Values from experiment

- Nb5Ge3 (polycrystal, interdiffusion, for Ge, 1243 to 1723 K): activation energy of diffusion (measured) 238 kJ/mol
- Na0.68K0.27Ca0.05Al1.05Si2.95O8 (anorthoclase, SrAl-KSi interdiffusion, in air, for Sr, along perpendicular to (001), 998 to 1348 K): activation energy of diffusion (measured) 374 kJ/mol
- MgO (for Co, 1273 to 2083 K): activation energy of diffusion (measured) 199 kJ/mol
- Fe (bcc, for C): activation energy of diffusion (measured) 80 kJ/mol